As measured, Na2SeO4 (3d5/2, for Se) is found to have a core-level binding energy of 60.6 eV.
Pr2O3 (O 1s, for O) was studied experimentally, and its core-level binding energy equals 529 eV.
KAuCl4 (4f7/2, referenced to Au metal 4f7/2 at 84.0 eV, for Au) was studied experimentally, and its core-level binding energy equals 87.2 eV.
As measured, MgSO4 (2p, for Mg) is found to have a core-level binding energy of 51.6 eV.